| composition | cohesive energy [eV per atom], experimental |
|---|---|
| Cu (sublimation energy) | 3.5 |
| I2 (atomisation enthalpy at 298 K, 298 K) | 1.1 |
| Na (bcc, sublimation energy) | 1.1 |
| Cl (solid, at 298.15 K or melting point, whichever is lower) | 1.4 |